formula, source, electron affinity [eV]
InP (approximate value), measured, 4.4
MoS2 (value used for few-layer film), measured, 4.05
CdTe (cubic), measured, 4.4
GaSb, measured, 4.1
AlSb (cubic), measured, 3.6
"Ar (Fm-3m, fcc)", measured, -0.4
"C (graphite, approximate value)", measured, 4.6
"CdS (hexagonal, n-type)", measured, 4.5
"Kr (solid, band gap minus photoemission threshold)", measured, 0.3
SnO2, measured, 5
"AlN (P63mc, wurtzite)", measured, 2.05
GaN, measured, 4.11
K2CsSb, measured, 0.7
"Ar (solid, from electron ground-state energy V0 relative to vacuum, 6 K)", measured, -0.3
SnS2, measured, 4.2
"Na3Sb (hexagonal, n-type photocathode)", measured, 2.5
CsAu, measured, 1.5
"SiC (P63mc, 6H)", measured, 3.3
"TiO2 (P42/mnm, rutile, vacuum-reduced n-type, derived from Au work function 4.9 eV and assumed Richardson constant)", measured, 4
"AlN (clean surface, approximate)", measured, 1.9
"Xe (film, solid, from benzene-doped film, 30 K)", measured, 0.4
ZnO (approximate), measured, 4.7
HfO2, measured, 2.2
MoO3, measured, 6.4